Experimental results

Pb(Zn0.3333Nb0.6667)O3 (rhombohedral, poled along the measured direction, along [001]) by measurement -> piezoelectric coefficient d33 1100 pC/N
PbZn0.3067Nb0.6133Ti0.08O3 (effective coefficient for the cut, along [111]) by measurement -> piezoelectric coefficient d33 82 pC/N
Pb(Zr0.52Ti0.48)O3 (ceramic, morphotropic phase boundary composition) by measurement -> piezoelectric coefficient d33 223 pC/N
Bi0.5Na0.385K0.115TiO3 (with excess Bi) by measurement -> piezoelectric coefficient d33 207 pC/N
Pb(Zn0.3067Nb0.6133Ti0.08)O3 (rhombohedral perovskite, approximate; along polar axis, along [111]) by measurement -> piezoelectric coefficient d33 80 pC/N
Bi0.67Ba0.33Fe0.67Ti0.33O3 (undoped) by measurement -> piezoelectric coefficient d33 151 pC/N
Na0.475Bi0.475Ba0.05TiO3 (rhombohedral, [001]c-poled, multidomain) by measurement -> piezoelectric coefficient d33 360 pC/N
PbNb2O6 (parallel to polarization) by measurement -> piezoelectric coefficient d33 80 pC/N
Bi4Ti3O12 (ceramic, approximate) by measurement -> piezoelectric coefficient d33 20 pC/N
K0.5Bi4.5Ti4O15 (ceramic, Aurivillius, 95% dense) by measurement -> piezoelectric coefficient d33 21 pC/N
Na0.5Bi0.5TiO3 (film, approximate, pulsed laser deposited) by measurement -> piezoelectric coefficient d33 25 pC/N
(Ba0.80Pb0.08Ca0.12)TiO3 (ceramic) by measurement -> piezoelectric coefficient d33 90 pC/N